Experimental results

compound, source, diffusion coefficient [cm²/s]
"Fe (0-1.3 at% W, for W, 1553 K)", measured, 2.4e-09
"Ag (polycrystal, for Ag, 1108 K)", measured, 8.51e-10
"Fe (chemical diffusion, 0-3.4 at% W, for W, 1603 K)", measured, 1e-08
"Al (at 0.90 of melting temperature, for Al)", measured, 2.1e-09
"Fe (chemical diffusion from pure Cr, for Cr, 1423 K)", measured, 6.8e-10
"Ge (for Se, 1193 K)", measured, 1e-10
"NbC (carbon diffusing into the carbide, for C, 2943 K)", measured, 8e-07
"Li0.170WO3 (amorphous, film, chemical diffusion, thermally evaporated film, for Li)", measured, 1.5e-11
"Fe (for P, 1273 K)", measured, 1.3e-09
"Pd (for H, 583 K)", measured, 3.7e-05
"AlAs (approximate value, for Zn, 830 K)", measured, 9e-11
"WO3 (film, protons, electrochemically prepared film, H content near 0, for H)", measured, 5e-08
"Fe (Fm-3m, austenite, 0.88 wt% C in austenite, for C, 1273 K)", measured, 4.8e-07
"Si (nitrogen ambient anneal, dislocated silicon, for C, 1273 K)", measured, 5e-13
"Li0.201WO3 (amorphous, film, chemical diffusion coefficient, evaporated film, for Li)", measured, 2.6e-11
"Co0.66Fe2.34O4 (self-diffusion, depends on oxygen pressure, for Co, 1453 K)", measured, 3.6e-09